Experimental results

Task: give the experimental result for Bi0.36Pb0.6144Li0.0256Sc0.36Ti0.6144Nb0.0256O3 (ceramic, perovskite).
Answer: piezoelectric coefficient d33 465 pC/N

Q: What piezoelectric coefficient d33 has been measured for PbZr0.52Ti0.48O3 (film, perovskite, approximate, 500 nm sputtered film on Pt, preferentially (111) oriented)?
A: 130 pC/N.